compound, source, melting point [°C]
"PdP2 (congruent, approximate)", measured, 1150
"Tl (Im-3m, β, bcc (A2))", measured, 303.5
LiH (under 1 atm hydrogen), measured, 688
GaSb, measured, 710
Pb4CrF11 (incongruent), measured, 592
Au (cubic), measured, 1063
"Dy (Im-3m, bcc)", measured, 1407
MgO (congruent), measured, 2827
VO, measured, 1700
Mn, measured, 1243
"HgCr2Se4 (cubic, incongruent)", measured, 885
N3P3Cl5Br, measured, 122.5
AsI3, measured, 135.5
Cs (bcc), measured, 28
Dy(NO3)3(H2O)5 (melts in its own crystal water), measured, 88.6
V3Si (congruent), measured, 1935